Experimental results

composition, source, melting point [°C]
Os2Si3, experimental, 1840